Reported measurements

formula & method & second-harmonic coefficient [pm/V] \\
\hline
LiNbO3 (at 1064 nm, d33) & experiment & 25 \\